- Ge0.96Al0.04Te (R3m, polycrystal, 2.9e+21 carriers per cm³, rhombohedral, Hall, 300 K): hole mobility (measured) 10.6 cm²/(V s)